| Material | E_g (eV) |
|---|---|
| Be22W | 0 |
| W2Zr | 0 |
| Na2W4O13 | 3.1 |
| KGd(WO4)2 | 4.3 |